It takes 2.5 eV to lift an electron across the band gap of silver(I) carbonate (Ag₂CO₃). Consider Ag₂BaSnS₄, which has a band gap of 1.88 eV.